In the laboratory, (CaTiO3)0.45(Li0.5Nd0.5TiO3)0.45(Dy0.3333Nd0.3333TiO3)0.1 (ceramic, microwave frequency) shows a static permittivity of 105.1.

According to lab measurements, SiO2 (amorphous, film, reactively sputtered) has a static permittivity of 3.8.

According to lab measurements, TiO2 (P42/mnm, ceramic, rutile, at 1 MHz, capacitor ceramic with this main component, 293 K) has a static permittivity of 80.

According to lab measurements, Ba(Sm0.5Nb0.5)O3 (ceramic, at 7.1 GHz) has a static permittivity of 39.7.

According to lab measurements, KB5O8(H2O)4 (orthorhombic, clamped, along c) has a static permittivity of 4.5.

In the laboratory, H2O (ice, low-frequency limit, from Curie-Weiss fit, along c, 233 K) shows a static permittivity of 129.

According to lab measurements, Al2O3 (ceramic, 99.5% purity, 300 K) has a static permittivity of 9.8.

According to lab measurements, Pb5Ge3O11 has a static permittivity of 50.

In the laboratory, Ba3ZnNb2O9 (ceramic, microwave frequency) shows a static permittivity of 39.5.

In the laboratory, NiWO4 (eps33, at 5-500 kHz, 298 K) shows a static permittivity of 19.7.

In the laboratory, NaNO2 (along a, 298 K) shows a static permittivity of 6.

According to lab measurements, Ca2B6O11(H2O)5 (colemanite, eps33, at 1 kHz, 293 K) has a static permittivity of 25.

According to lab measurements, LiNbO3 (clamped, constant strain, along a) has a static permittivity of 44.9.

In the laboratory, PbS (galena, 77 K) shows a static permittivity of 190.

In the laboratory, BaTi5O11 (ceramic, microwave frequency, hot pressed at 1050 C) shows a static permittivity of 41.

In the laboratory, Ca0.75La0.25Ti0.75Al0.25O3 (ceramic, at microwave frequency) shows a static permittivity of 47.

In the laboratory, InAs (at 1 MHz, 298 K) shows a static permittivity of 14.55.

According to lab measurements, Si3N4 (film, RF sputtered film) has a static permittivity of 6.8.

According to lab measurements, Li2B4O7 (clamped (constant strain), along c, 298 K) has a static permittivity of 8.13.

According to lab measurements, TiO2 (P42/mnm, rutile, at 100 MHz, varies critically with stoichiometry, along c, 293 K) has a static permittivity of 170.

According to lab measurements, Ca12Al14O33 (amorphous, film, 298 K) has a static permittivity of 12.

In the laboratory, Al6Si2O13 (ceramic, mullite, at 1 kHz, 298 K) shows a static permittivity of 6.4.

In the laboratory, BaTiO3 (ceramic, from oxalate co-precipitation route, 298 K) shows a static permittivity of 2000.

In the laboratory, Al2O3 (ceramic, at 300 GHz, partly sample-dependent) shows a static permittivity of 9.9.

According to lab measurements, HgS (cinnabar, unclamped, in the basal plane) has a static permittivity of 15.

In the laboratory, AlAs shows a static permittivity of 10.6.

In the laboratory, Al2O3 (film, solution-processed, annealed at 300 C) shows a static permittivity of 11.4.

According to lab measurements, CaMg(CO3)2 (dolomite, radio frequency, in the basal plane) has a static permittivity of 7.53.

According to lab measurements, PbTiO3 (film, approximate, insulator layer in electroluminescent display) has a static permittivity of 200.

In the laboratory, BaTiO3 (approximate, field perpendicular to principal axis, along a, 298 K) shows a static permittivity of 2000.

In the laboratory, ZnSe (cubic (-43m), clamped) shows a static permittivity of 9.1.

In the laboratory, BaTiO3 (ceramic, poled industrially pure ceramic, free, along poling axis, along c) shows a static permittivity of 1680.